Values from experiment

In the laboratory, GaN (film, p-type, Mg-doped, after deuteration and reactivation at 850 C, Hall, 300 K) shows a hole mobility of 7.3 cm²/(V s).
According to lab measurements, CrSi2 (film, 4e+19 carriers per cm³, p-type, polycrystalline film, Hall, 298 K) has a hole mobility of 10 cm²/(V s).
According to lab measurements, Si (Fd-3m, diamond, drift, 300 K) has a hole mobility of 500 cm²/(V s).
In the laboratory, C (diamond, 298 K) shows a hole mobility of 1500 cm²/(V s).
According to lab measurements, GaAs (undoped, drift, 300 K) has a hole mobility of 400 cm²/(V s).
According to lab measurements, CoSb3 (1e+19 carriers per cm³, skutterudite, p-type, undoped, Hall, 298 K) has a hole mobility of 1432 cm²/(V s).
According to lab measurements, Al0.85Ga0.15As (film, 5e+17 carriers per cm³, p-type, Zn-doped, LPE, Hall) has a hole mobility of 40.2 cm²/(V s).
In the laboratory, Bi0.75Ba0.25CuSeO (polycrystal, 1.2e+21 carriers per cm³, heavily Ba-doped, approximate value) shows a hole mobility of 2.1 cm²/(V s).